{"formula": "Cr3Os (Pm-3n, A15, for Cr-Cr)", "source": "measured", "bond length [Å]": 2.34}
{"formula": "MgSO4(H2O)4 (water 3, H1, for O-H)", "source": "measured", "bond length [Å]": 0.95}
{"formula": "H2O (ice, heavy-atom distance across hydrogen bond, for O-O)", "source": "measured", "bond length [Å]": 2.76}
{"formula": "LiH (Fm-3m, NaCl type (B1), for Li-H)", "source": "measured", "bond length [Å]": 2.042}